formula & method & unit cell \\
\hline
NH4TeF5(HCl)0.25(H2O)0.25 (P-421c) & experiment & a = 13.74 Å, c = 6.02 Å \\
CsTa6Cl12O2 (powder) & experiment & a = 6.78 Å, b = 11.66 Å, c = 12.54 Å \\
Ca9Al(PO4)7 (trigonal) & experiment & c = 37.2 Å \\
BaF2 (host lattice for dilute Eu2+ doping) & experiment & a = 6.2 Å \\